Reported measurements

TlBr (near melting point) by measurement -> activation energy of ionic conduction 0.8 eV
CsNO3 (above 154 C transition, 433 to 483 K) by measurement -> activation energy of ionic conduction 0.2 eV
KCl (high-temperature range, undeformed or under 4% plastic deformation, 403 to 523 K) by measurement -> activation energy of ionic conduction 1 eV
HSbO3(H2O)0.5 (cubic, for H) by measurement -> activation energy of ionic conduction 0.39 eV